composition & method & density [g/cm³] \\
\hline
Mg2Pb (415 K) & experiment & 5.1 \\
Ca (293 K) & experiment & 1.5 \\
Ta2AlC & experiment & 11 \\
CdInTe2 (tetragonal (β)) & experiment & 5.5 \\